Measured properties

formula & method & shear modulus [GPa] \\
\hline
Pt0.899Ir0.101 (673 K) & experiment & 68.1 \\
SrF2 (Fm-3m, fluorite, Hill average of single-crystal constants, 295 K) & experiment & 34.91 \\
Ti (polycrystal, 293 K) & experiment & 39.8 \\
SiO2 (ceramic, trigonal, polycrystal average computed from measured single-crystal data, 293 K) & experiment & 44 \\
UO2 (Fm-3m, fluorite, sample density 10.37 g/cm3, 298 K) & experiment & 74.12 \\
SiC (ceramic, hot-pressed) & experiment & 185 \\
BaTiO3 (ceramic, about 99% dense, 298 K) & experiment & 38 \\
Ge (Fd-3m, diamond, on (111) plane, derived from elastic constants, along in (111) plane) & experiment & 49.47 \\
GaP (polycrystal, 298 K) & experiment & 56 \\
AgBr (isotropic-solid value) & experiment & 8.7 \\
Al2O3 (ceramic) & experiment & 153 \\
KCl (isotropic average from single-crystal constants, 650 K) & experiment & 7.57 \\
Sb (0 K) & experiment & 21.6 \\
Te0.21Se0.79 (amorphous) & experiment & 4.38 \\
Ce (γ, 298 K) & experiment & 13.5 \\
NaCl (isotropic average from single-crystal constants, 750 K) & experiment & 10.8 \\
Nb & experiment & 34 \\
Pd80Si20 (amorphous) & experiment & 34.3 \\
SiC (ceramic, α, sintered) & experiment & 177 \\
In & experiment & 3.6 \\
Rh (Fm-3m, fcc, annealed, 298 K) & experiment & 150 \\
Mg3Al2(SiO4)3 (Ia-3d, pyrope garnet) & experiment & 89.6 \\
Sn (polycrystal, β) & experiment & 20.4 \\
Ca (348 K) & experiment & 7.38 \\